{"formula": "Sb (silvery white metallic)", "source": "experimental", "density [g/cm³]": 6.69}
{"formula": "Cu5ErS4 (hexagonal Cu5RTe4 type)", "source": "experimental", "density [g/cm³]": 5.4}
{"formula": "H2 (solid)", "source": "experimental", "density [g/cm³]": 0.08671}
{"formula": "LiMnTiF6 (trigonal, LiMnGaF6 type)", "source": "experimental", "density [g/cm³]": 3.571}
{"formula": "TiO2 (P42/mnm, rutile, specific gravity of natural gem)", "source": "experimental", "density [g/cm³]": 4.26}
{"formula": "CaAu2Ge2 (I4/mmm, ThCr2Si2 type, X-ray density)", "source": "experimental", "density [g/cm³]": 9.58}
{"formula": "Ce (β, phase not stable at 20 C, measurement temperature unclear)", "source": "experimental", "density [g/cm³]": 6.672}
{"formula": "Na4P2O7 (298 K)", "source": "experimental", "density [g/cm³]": 2.534}